Values from experiment

- Si ((111) face, p-Si with SiOx surface layer, with Hg): Schottky barrier for holes (lab-measured) 0.7 eV